Tl3AsSe3 (in the basal plane) | experimental | refractive index 3.35
GaP (at 632.8 nm) | experimental | refractive index 3.38
AlO(OH) (at 589 nm, boehmite, least principal value) | experimental | refractive index 1.649
Al (at 269.5 nm) | experimental | refractive index 0.223
FeSO4(H2O)5 (at 589 nm, siderotile, single value listed for a triclinic crystal) | experimental | refractive index 1.536
SiC (P63mc, at 467 nm, 4H, in the basal plane) | experimental | refractive index 2.7186
Zn0.73Mg0.16Mn0.08Fe0.99(SO4)2.04(OH)0.82(H2O)7 (P21/c, at 589 nm, zincobotryogen, natural crystal, microprobe composition, middle principal value) | experimental | refractive index 1.551
MgCO3 (at 589 nm, magnesite, mean of the principal indices) | experimental | refractive index 1.65